The band gap is 1.5 eV for Sm2Mn3Sb4S12 and 2.38 eV for Yb2S3.